Values from experiment

composition & method & resistivity [μΩ cm] \\
\hline
ZrTe5 (orthorhombic, along a, 298 K) & experiment & 700 \\
Fe (polycrystal, 99.95% purified iron sheet, annealed) & experiment & 10 \\
W & experiment & 5.3 \\
Zr (293 K) & experiment & 40 \\
Fe0.1565Ni0.8435 (273 K) & experiment & 12.6 \\
Ni70Zr30 (amorphous, metallic glass) & experiment & 164 \\
Bi2.2Sr1.8Ca1.05Cu2.0855Li0.0645O8 (in the basal plane, 300 K) & experiment & 200 \\
Os (293 K) & experiment & 9 \\